Laboratory data

composition, source, density [g/cm³]
BaNa(P3O9)(H2O)3 (P-1), experimental, 2.771
Mo2C (hexagonal), experimental, 8.9
"La2O3 (P-3m1, hexagonal La2O3 type, X-ray density from lattice constants)", experimental, 6.57
As (298 K), experimental, 5.78
Mg2(CO3)Cl(OH)(H2O)2.5 (chlorartinite), experimental, 1.84
Zr3N4 (cubic (c-Zr3N4)), experimental, 7.15
"KMgSO4Cl(H2O)3 (C2/m, kainite, specific gravity)", experimental, 2.2
"CuZn2(AsO4)2 (P-1, stranskiite, measured specific gravity)", experimental, 5.23
"NH4Cl (solid, specific gravity)", experimental, 1.5
Au (specific gravity relative to water), experimental, 19.3
"Pd80Si20 (amorphous, 298 K)", experimental, 10.3
"GeAs (C2/m, SiAs type, directly measured density)", experimental, 5.37
SiC (theoretical full density), experimental, 3.21
Pr, experimental, 6.77
"Sn2P2S6 (monoclinic, calculated from X-ray cell)", experimental, 3.574
"ZnSeO3(H2O)2 (P21/c, monoclinic)", experimental, 3.52
"K2TiO3 (orthorhombic, 298 K)", experimental, 3.1
"Lu2O3 (Ia-3, Mn2O3 type, 293 K)", experimental, 9.423
SrS, experimental, 3.64
BeO (theoretical (fully dense)), experimental, 3
"PbFe(AsO4)(OH) (gabrielsonite, measured specific gravity)", experimental, 6.67
"SiC (F-43m, β, whiskers)", experimental, 3.2
"ZnO (P63mc, wurtzite)", experimental, 5.607
"SrWO4 (I41/a, scheelite, calculated from X-ray cell)", experimental, 6.35